Laboratory data

- MoS2 (multilayer flake transistor contacts, n-type, with Pt): Schottky barrier for electrons (experimental) 230 meV
- MoS2 (single local nanoscale tip contact, exfoliated multilayer flake about 50 nm thick, ideality factor 1.61, with Pt, 300 K): Schottky barrier for electrons (experimental) 307 meV
- MoS2 (average of local nanoscale tip contacts on thin flake, ideality factor 1.6, with Pt, 300 K): Schottky barrier for electrons (experimental) 300 meV